Experimental results

## NiF2 (P42/mnm, rutile, with weak ferromagnetism)
Measured results
magnetic order: antiferromagnetic

## Ce2RhSi3 (AlB2-derived hexagonal)
Measured results
magnetic order: antiferromagnetic

## UP0.75S0.25 (Fm-3m, rocksalt, type IA, below 20 K)
Measured results
magnetic order: antiferromagnetic

## V0.642Ni0.358 (σ)
Measured results
magnetic order: ferromagnetic

## Fe1.67Ge (P63/mmc, Ni2In type)
Measured results
magnetic order: ferromagnetic

## VO2 (M2 monoclinic)
Measured results
magnetic order: antiferromagnetic

## La0.35Pr0.35Sr0.3MnO3 (film, perovskite)
Measured results
magnetic order: ferromagnetic

## TmMnO3 (P63cm, hexagonal, noncollinear)
Measured results
magnetic order: antiferromagnetic